Values from experiment

- C (diamond, type IIa): Young's modulus (experimental) 1000 GPa
- (ZrO2)0.98(Y2O3)0.01(Nd2O3)0.01 (ceramic, tetragonal, coated starting powder): Young's modulus (experimental) 179 GPa
- SiC (ceramic, solid-state-sintered): Young's modulus (experimental) 410 GPa
- Al2O3 (ceramic, density 3.80 g/cm3): Young's modulus (experimental) 345 GPa